Experimental results

## Mg1.854Fe0.144SiO4 (olivine)
Measured results
density: 3311 kg/m³

## Tm (hcp, 297 K)
Measured results
density: 9321 kg/m³